Laboratory data

When Mn4Si7 (P-4c2, shortest of several inequivalent distances, for Si-Si) is measured, the bond length is 2.443 Å.
When BaH2 (Pnma, orthorhombic, shorter of two listed distances, for Ba-H) is measured, the bond length is 2.67 Å.
Researchers measured Co81P19 (amorphous, mean pair distance in metallic glass, for P-Co) and found that its bond length is 2.32 Å.
Researchers measured CuF2 (distorted rutile, four short bonds of distorted octahedron, for Cu-F) and found that its bond length is 1.93 Å.